Values from experiment

Experiments find that CdPr (CsCl type, for Cd-Pr) has a bond length of 3.31 Å.
Experiments find that RbHSeO4 (O acting as H-bond acceptor, for Se-O) has a bond length of 1.632 Å.
Experiments find that V (Im-3m, bcc, for V-V) has a bond length of 2.61 Å.
Experiment gives In2.9Mo15Se19 (P63/m, In3Mo15Se19 type, shortest Mo-Mo, within Mo3 triangle of Mo9 cluster, for Mo-Mo) a bond length of 2.654 Å.
Experiment gives Sr2N (R-3m, powder, anti-CdCl2 type, for Sr-N) a bond length of 2.612 Å.
Experiment gives AlAs (F-43m, sphalerite (B3), for Al-As) a bond length of 2.451 Å.
Experiments find that UAuCu4 (F-43m, polycrystal, AuBe5 type, for U-Cu) has a bond length of 2.94 Å.
Experiments find that ZnS (P63mc, wurtzite, average over the four bonds, for Zn-S) has a bond length of 2.335 Å.
Experiments find that Pu (Fddd, γ, for Pu-Pu) has a bond length of 3.026 Å.
Experiment gives B2O3 (Cmc21, to two-coordinate O, for B-O) a bond length of 1.373 Å.
Experiments find that H3NSO3 (Pbca, for S-N, 78 K) has a bond length of 1.775 Å.
Experiment gives NdPt4Ge12 (Im-3, filled skutterudite, shorter edge of Ge4 ring, for Ge-Ge) a bond length of 2.5112 Å.